Experimental results

By experiment, one obtains for ZnSO4(H2O)7 (goslarite, 298 K) a standard entropy of 92.9 cal/(mol K).
By experiment, one obtains for ZnSO4 (Pnma, zinkosite, 298.15 K) a standard entropy of 27 cal/(mol K).
By experiment, one obtains for YH2 (298 K) a standard entropy of 9.175 cal/(mol K).
By experiment, one obtains for Ca3Si2O7 (298 K) a standard entropy of 50.4 cal/(mol K).
Measurements on OsO4 (white, 298 K) yield a standard entropy of 40.1 cal/(mol K).
Measurements on KBr (300 K) yield a standard entropy of 22.985 cal/(mol K).
By experiment, one obtains for MgAl2O4 (normal spinel, 298 K) a standard entropy of 19.26 cal/(mol K).
Measurements on NiTe1.1 (298 K) yield a standard entropy of 20.09 cal/(mol K).
Measurements on NiSe1.05 (298 K) yield a standard entropy of 17.97 cal/(mol K).
Measurements on Ho2O3 (includes estimated entropy below lowest measured temperature, 298.15 K) yield a standard entropy of 37.8 cal/(mol K).
Measurements on UO2(NO3)2 (298 K) yield a standard entropy of 58 cal/(mol K).
Measurements on HfO2 (monoclinic, 298 K) yield a standard entropy of 14.18 cal/(mol K).